Reported measurements

compound, source, Néel temperature [K]
"EuMnO3 (perovskite, onset of spin density wave order)", experimental, 50
"CrSe (hexagonal, NiAs-related)", experimental, 300
"FeSiO3 (ferrosilite, orthopyroxene)", experimental, 37
CuF2 (weak ferromagnet), experimental, 69